Values from experiment

composition	hyperfine field (measured) [T]
TbMn6Sn5.46In0.54 (Sn-2d site, moments along c, for Sn, 12 K)	28
La0.33333Sr0.66667FeO3 (powder, perovskite, Fe3+ site, for Fe, 200 K)	38
FeO(OH) (akaganéite, third of three sextets, for Fe, 4.2 K)	47
Fe2O3 (maghemite, octahedral B site, well crystallized, for Fe, 80 K)	53
Ca2AlFeO5 (powder, brownmillerite, magnetic site 2 (smaller field), for Fe, 298 K)	37
CoGa1.2Fe0.8O4 (Fd-3m, spinel, octahedral B site, mean value, zero applied field, low temperature, for Fe)	52
Pr2Fe17 (R-3m, Th2Zn17 type, 18h site, first of two inequivalent sextets, for Fe, 85 K)	27
GdCo1.4Fe2.6B (6i site, for Fe, 298 K)	15
Ca2AlFeO5 (powder, brownmillerite, magnetic site 1 (larger field), for Fe, 298 K)	44
Gd2Fe14B (Gd site 4f, zero applied field, average of powder and single crystal, for Gd)	15
Fe27Pd73 (ordered FePd3, fcc, ordered, for Fe, 4.2 K)	33
Fe3O4 (Fd-3m, spinel, B site (octahedral), for Fe, 300 K)	46
CaFeO3 (perovskite, site II, Fe(4+δ)+, charge disproportionated, for Fe, 4 K)	28
Co (dilute Fe-57 impurity in Co foil, extrapolated to 0 K, for Fe, 0 K)	31
SrFe12O19 (M-type hexaferrite, 4f2 octahedral site, for Fe, 298 K)	52
GdAl2 (for Gd)	16
FeOOH (δ (feroxyhyte), first of two resolved sextets, for Fe, 80 K)	52
SrFeO2.86 (site I, Fe(4-δ)+, charge disproportionated, for Fe, 4 K)	42
Fe2O3 (powder, hematite, airborne particles, for Fe)	52
Fe5Sn3 (hexagonal, 2(d) site, second component, for Fe, 297 K)	18
EuS (ferromagnetic state, for Eu)	33
Fe3O4 (magnetite, Fe site with isomer shift 0.40 mm/s, for Fe, 77 K)	51
Eu3Fe5O12 (polycrystal, garnet, instantaneous field at dilute Sm-152 from Eu-152 decay, not the average, for Sm, 298 K)	470
Gd (for Gd)	37